Laboratory data

[experimental] Ti0.425Nb0.425Mo0.15 (annealed 1300 C, cold rolled): superconducting temperature = 5.5 K
[experimental] In2.9Mo15Se19 (P63/m): superconducting temperature = 4.24 K
[experimental] Ta (Im-3m, bcc): superconducting temperature = 4.46 K
[experimental] YBa2Cu3O7: superconducting temperature = 90.5 K
[experimental] HoMo6S8 (zero field; normal again below 0.6 K): superconducting temperature = 1.3 K
[experimental] YBa2Cu3O7 (zero resistance, epitaxial film on SrTiO3): superconducting temperature = 84 K
[experimental] Nb (high purity, resistance ratio 16500): superconducting temperature = 9.25 K
[experimental] Ti50Be40Zr10 (amorphous): superconducting temperature = 0.3 K
[experimental] Cd2Re2O7 (pyrochlore): superconducting temperature = 1.4 K
[experimental] Be22W (Fd-3m, Be22Re type): superconducting temperature = 4.12 K
[experimental] LaOs2 (Fd-3m, C15): superconducting temperature = 6.5 K
[experimental] Ta55Rh45 (amorphous, onset, metallic glass): superconducting temperature = 3.19 K
[experimental] HfNCl0.7 (β): superconducting temperature = 24 K
[experimental] IrMo3 (Pm-3n, A15): superconducting temperature = 9.6 K
[experimental] Nb0.6Ta0.4: superconducting temperature = 6.25 K
[experimental] PrO0.89F0.11FeAs: superconducting temperature = 45 K